According to lab measurements, Nb (300 K) has a thermal conductivity of 54 W/(m K). According to lab measurements, Si (373 K) has a thermal conductivity of 90 W/(m K). According to lab measurements, SiC (ceramic, about 98% pure, 298 K) has a thermal conductivity of 270 W/(m K). In the laboratory, Os (polycrystal, hexagonal, 298 K) shows a thermal conductivity of 87.4 W/(m K). According to lab measurements, Ca2Mg5Si8O22(OH)2 (polycrystal, tremolite, average over crystal orientations, 298 K) has a thermal conductivity of 4.08 W/(m K). According to lab measurements, V2O5 (673 K) has a thermal conductivity of 1.8 W/(m K). According to lab measurements, MoS2 (film, five-layer, CVD grown, supported on substrate) has a thermal conductivity of 28 W/(m K). In the laboratory, Cu (at unstated reference temperature, 300-400 K range) shows a thermal conductivity of 401 W/(m K). In the laboratory, VC0.87 (Fm-3m, B1 (NaCl)) shows a thermal conductivity of 9.7 W/(m K). According to lab measurements, NbC (298 K) has a thermal conductivity of 14.2 W/(m K). In the laboratory, Cu (573 K) shows a thermal conductivity of 368.7 W/(m K). According to lab measurements, Fe (298 K) has a thermal conductivity of 74.04 W/(m K). According to lab measurements, Sn (body-centered tetragonal, 293 K) has a thermal conductivity of 62.8 W/(m K). In the laboratory, HfO2 (ceramic, typical insulator ceramic) shows a thermal conductivity of 1.7 W/(m K). According to lab measurements, Ag0.96Pd0.04 has a thermal conductivity of 222 W/(m K). According to lab measurements, Cs (purest specimen, impurity-sensitive, 4.2 K) has a thermal conductivity of 110 W/(m K). According to lab measurements, Pu (δ′, 723 K) has a thermal conductivity of 7.72 W/(m K). In the laboratory, Al2O3 (ceramic, purity above 99.9%) shows a thermal conductivity of 38.9 W/(m K). In the laboratory, SiO2 (quartz, along c, 517 K) shows a thermal conductivity of 6.19 W/(m K). In the laboratory, Lu2O3 (undoped) shows a thermal conductivity of 12.6 W/(m K). In the laboratory, Y2O3 (undoped) shows a thermal conductivity of 12.8 W/(m K). In the laboratory, Bi2Te3 (3e+17 carriers per cm³, n-type, carriers at 77 K, 150 K) shows a thermal conductivity of 3.5 W/(m K). In the laboratory, Ni (fcc, commercial purity, 99.4% Ni, 293 K) shows a thermal conductivity of 60.7 W/(m K). According to lab measurements, Re (P63/mmc, A3, 293 K) has a thermal conductivity of 46 W/(m K). In the laboratory, Cu (electrolytic, pure, 573 K) shows a thermal conductivity of 381.46 W/(m K). In the laboratory, Al (99.996% pure, 14 K) shows a thermal conductivity of 6490 W/(m K). In the laboratory, Cu (293 K) shows a thermal conductivity of 403 W/(m K). In the laboratory, ZrBe13 (cubic, 1700 K) shows a thermal conductivity of 36 W/(m K). According to lab measurements, Te (along c, 150 K) has a thermal conductivity of 5.9 W/(m K). According to lab measurements, Sn (pure, 373.15 K) has a thermal conductivity of 59.313 W/(m K). In the laboratory, TiO2 (ceramic, sintered, 3-7% porosity, 1273 K) shows a thermal conductivity of 3.3 W/(m K). In the laboratory, BN (hexagonal, pyrolytic BN, along c, 1033 K) shows a thermal conductivity of 1.05 W/(m K).